## P (yellow (white))
Experimental results
melting point: 44 °C

## TiAl (γ, ordered tetragonal)
Experimental results
melting point: 1460 °C

## Ti
Experimental results
melting point: 1649 °C

## CsPbF3
Experimental results
melting point: 725 °C

## SnTe (cubic, congruent)
Experimental results
melting point: 806 °C

## BP
Experimental results
melting point: 2530 °C

## UO2 (Fm-3m, CaF2 type, liquidus temperature)
Experimental results
melting point: 2800 °C

## AsI3 (hexagonal)
Experimental results
melting point: 141.8 °C

## MnAs (P63/mmc, hexagonal, NiAs type)
Experimental results
melting point: 935 °C

## Bi2MoO6 (γ)
Experimental results
melting point: 933 °C

## Pu3Si5 (hexagonal, in N2)
Experimental results
melting point: 1646 °C

## CdCl2
Experimental results
melting point: 562 °C